Experimental results

In the laboratory, Ni(OH)2 (298 K) shows a standard entropy of 79 J/(mol K). According to lab measurements, MgO (Fm-3m, periclase, coarse crystals, 298.15 K) has a standard entropy of 27 J/(mol K). According to lab measurements, B2O3 (298.15 K) has a standard entropy of 54 J/(mol K). According to lab measurements, C (graphite, 298 K) has a standard entropy of 5.8 J/(mol K). According to lab measurements, CePO4 (monoclinic) has a standard entropy of 115 J/(mol K). According to lab measurements, Na8Al6Si6O24Cl2 (sodalite, 298.15 K) has a standard entropy of 848 J/(mol K). According to lab measurements, SiO2 (α-quartz, 298 K) has a standard entropy of 42 J/(mol K). In the laboratory, Na2O (Fm-3m, C1 (antifluorite), 298 K) shows a standard entropy of 75 J/(mol K). In the laboratory, Ca3(PO4)2 (298 K) shows a standard entropy of 241 J/(mol K). In the laboratory, SnCl2 (298 K) shows a standard entropy of 130 J/(mol K). According to lab measurements, Sr (α, cubic) has a standard entropy of 53 J/(mol K). In the laboratory, SnSO4 (298 K) shows a standard entropy of 139 J/(mol K). In the laboratory, RbI (298 K) shows a standard entropy of 118 J/(mol K). In the laboratory, Cu3AsS3 (298 K) shows a standard entropy of 254 J/(mol K). In the laboratory, Hg2(N3)2 (298 K) shows a standard entropy of 209 J/(mol K). In the laboratory, Fe2B (298 K) shows a standard entropy of 57 J/(mol K). In the laboratory, Na3AlF6 (cryolite, monoclinic, 298 K) shows a standard entropy of 238 J/(mol K). According to lab measurements, CaAl2Si2O8 (anorthite, 298.15 K) has a standard entropy of 200 J/(mol K). According to lab measurements, CoCl2 (trigonal) has a standard entropy of 109 J/(mol K). In the laboratory, CaAl2SiO6 (C2/c, Ca-Tschermak clinopyroxene, 298 K) shows a standard entropy of 139 J/(mol K). According to lab measurements, P4O10 (298 K) has a standard entropy of 229 J/(mol K). In the laboratory, As2O3 (P21/c, claudetite (monoclinic), 298 K) shows a standard entropy of 113 J/(mol K). In the laboratory, PbO2 (298 K) shows a standard entropy of 69 J/(mol K). In the laboratory, Mg2TiO4 (298 K) shows a standard entropy of 104 J/(mol K).